Researchers measured W (298 K) and found that its resistivity is 5.6 μΩ cm.
Researchers measured C (graphite, along c, 293 K) and found that its resistivity is 4000 μΩ cm.
Researchers measured ZrN (Fm-3m, NaCl type, 298 K) and found that its resistivity is 11.52 μΩ cm.
When Zr (P63/mmc, polycrystal, α (hcp), 298 K) is measured, the resistivity is 41.5 μΩ cm.